Measured properties

| formula | static permittivity, experimental |
|---|---|
| Ba(Mg0.33Ta0.63Ti0.017W0.017)O3 (ceramic, at 5.4 GHz) | 24.5 |
| InP (semi-insulating, 77 K) | 12.2 |
| SiO2 (amorphous, fused quartz, at 1 MHz) | 3.83 |
| Mg2SiO4 (ceramic, at microwave frequency) | 6.79 |
| K0.95Li0.05Ta0.34Nb0.66O3 (unpoled multidomain, heating run, loss tangent 0.083, 298 K) | 858 |
| SiO2 (amorphous, fused silica, high-frequency (electrical) value, 298 K) | 3.7 |
| Ca0.65Sm0.35Ti0.65Al0.35O3 (ceramic, at microwave frequency) | 41 |
| Pr(Mg0.5Ti0.5)O3 (ceramic, at microwave frequency) | 28 |